Values from experiment

compound	hole mobility (experimental) [m²/(V s)]
ZnSe (intrinsic, 300 K)	0.002
Sn (gray, 298 K)	0.1
Ge (photoexcited holes under room-temperature background radiation, Cu-doped, donors 1.9e11, acceptors 2.7e13 cm-3, Hall, 15 K)	58.2
GaP (intrinsic, 300 K)	0.015